Q: What core-level binding energy has been measured for Pt (3d5/2, for Pt)?
A: 2122 eV.

Task: give the experimental result for Cu (Cu 2p3/2, calibration reference value, for Cu).
Answer: core-level binding energy 932.5 eV

Task: give the experimental result for BN (1s, in tribological transfer film, for N).
Answer: core-level binding energy 398 eV

Q: What core-level binding energy has been measured for W (4f5/2, for W)?
A: 33.6 eV.

Task: give the experimental result for TiO (2p3/2, for Ti).
Answer: core-level binding energy 455 eV

Task: give the experimental result for CsPbBr3 (film, 3d5/2, for Cs).
Answer: core-level binding energy 724.5 eV

Q: What core-level binding energy has been measured for Sb2O3 (film, Sb 3d5/2, surface oxide on InSb, C 1s at 284.8 eV, for Sb)?
A: 530 eV.

Q: What core-level binding energy has been measured for Al2O3 (film, Al 2p3/2, thin film on Ni(111), for Al)?
A: 74.11 eV.